Measured properties

By experiment, one obtains for Sc (3s, apparently relative to vacuum level, for Sc) a core-level binding energy of 54.64 eV.
Measurements on Se (3s1/2, for Se) yield a core-level binding energy of 232 eV.
Measurements on Eu (5p3/2, for Eu) yield a core-level binding energy of 18.1 eV.
Measurements on (NbSe4)3I (3d3/2, for Nb) yield a core-level binding energy of 206.79 eV.
By experiment, one obtains for Mo2N (3p3/2, for Mo) a core-level binding energy of 394.3 eV.
Measurements on TiO2 (O 1s, lattice oxygen component, undoped photocatalyst, for O) yield a core-level binding energy of 529.6 eV.
Measurements on Mg (2s, for Mg) yield a core-level binding energy of 89 eV.
By experiment, one obtains for YMnO3 (hexagonal, 3d5/2, C 1s at 284.8 eV, for Y) a core-level binding energy of 156.6 eV.
By experiment, one obtains for Fe3C (Fe 2p line, for Fe) a core-level binding energy of 708.7 eV.
By experiment, one obtains for Dy (3p3/2, for Dy) a core-level binding energy of 1676 eV.
Measurements on Co (3s main peak, for Co) yield a core-level binding energy of 101 eV.
By experiment, one obtains for KAlFe(CN)6 (powder, Prussian blue analogue, face-centred cubic, Fe 2p3/2, composition inferred, not analysed, for Fe) a core-level binding energy of 708.4 eV.